| composition | refractive index, experimental |
|---|---|
| LiAlSi4O10 (at 589 nm, petalite, greatest principal value) | 1.518 |
| PbS (bulk) | 4.1 |